Laboratory data

formula	magnetic order (experimental)
CoCs3Br5 (tetragonal)	antiferromagnetic
In0.98Mn0.02Sb (p-type)	ferromagnetic
YVO3 (G-type below 77 K, C-type above)	antiferromagnetic
MnFe2O4 (Fd-3m, polycrystal, spinel)	ferrimagnetic
FeGe2 (tetragonal)	antiferromagnetic
Sr2Fe0.9V0.1MoO6 (I4/m, powder, tetragonal double perovskite)	ferrimagnetic
ZnV2O4 (I41/amd, tetragonal spinel)	antiferromagnetic
GdNi2Ge2	antiferromagnetic